Laboratory data

compound	band gap (lab-measured) [eV]
InP (zincblende, direct, 0 K)	1.42
CuCl (direct, at or below 4.2 K, 4.2 K)	3.4
Bi2MoO6 (with oxygen vacancies, solvothermal, gap narrowed by defects)	2.25
AgInS2 (approximate)	2.0
BN (hexagonal)	5.9
Bi2Se3 (approximate, 300 K)	0.3
Zn0.18Cd0.12Hg0.7Te (film, p-type epilayer)	0.35
BaGa4Se7	2.64
ZnSe	2.82
CuInSe2 (film, solar cell absorber)	1.0
ZnTe (cubic, direct, 4.2 K)	2.39
CdSb (298 K)	0.47
GaN (film, hexagonal, EELS in STEM)	3.3
Nd4(GeS4)3 (trigonal)	2.62
CuGaSe2 (I-42d, direct, A transition, electroreflectance, 300 K)	1.68
InP (F-43m, zincblende, direct, 4 K)	1.42
AlAs (indirect, X valley)	2.24
BN (F-43m, zinc blende, indirect)	6.1
SiC (P63mc, 2H (wurtzite), indirect)	3.33
CdIn2Se4 (β, indirect, unpolarized, absorption, 300 K)	1.3
BaIn0.5Nb0.5O3	3.3
BiNbO4	2.6
CdSe (298 K)	1.76
Xe (fcc, approximate value, low pressure)	9.3
BN (hexagonal, approximate)	6.5
Hg0.8025Cd0.1975Te (4.2 K)	0.06
CdTe (direct, undoped, 298 K)	1.5
Cu2O	2.06
ZnTe (direct, reflectivity, 300 K)	2.35
LuPO4	8.3
CuSCN	3.4
CdSnAs2 (chalcopyrite)	0.3